In the laboratory, ScCl3(H2O)6 (298 K) shows a formation enthalpy of -666.6 kcal/mol.
According to lab measurements, ZrSi (298 K) has a formation enthalpy of -35 kcal/mol.
According to lab measurements, CuF2(H2O)2 (298 K) has a formation enthalpy of -274.5 kcal/mol.
According to lab measurements, ZrBr3 (298 K) has a formation enthalpy of -152 kcal/mol.